Experimental results

| formula | unit cell, experimental |
|---|---|
| ZnCr2Se4 (Fd-3m, spinel) | a = 10.44 Å |
| SiO2 (low tridymite, monoclinic, 298 K) | a = 18.45 Å, b = 4.99 Å |
| (LaCo)0.01(NaNb)0.99O3 (powder) | a = 5.51 Å, b = 5.554 Å, c = 15.505 Å |
| YbGaCuO4 (R-3m, (1,1)-type) | a = 3.46 Å |
| Na0.7Ca0.3Al1.3Si2.7O8 (plagioclase, synthetic, triclinic) | a = 8.163 Å, b = 12.875 Å, c = 7.107 Å |
| CoMnSb (cubic fluorite-like) | a = 5.9 Å |
| Ba(Bi0.5Ta0.5)O3 (Fm-3m, (NH4)3FeF6 type ordered perovskite) | a = 8.568 Å |
| Ni0.6Cu0.4Fe2O4 (Fd-3m, powder, cubic spinel) | a = 8.33 Å |
| Tl2SrFe(NO2)6 | a = 10.4 Å |
| Sr6Co4.9Ni0.1O14.36 (R-3) | a = 9.44 Å, c = 12.476 Å |
| CaCO3 (calcite) | a = 4.99 Å, c = 17.061 Å |
| CsCdCeSe3 (orthorhombic, 153 K) | a = 4.388 Å, b = 15.758 Å, c = 11.424 Å |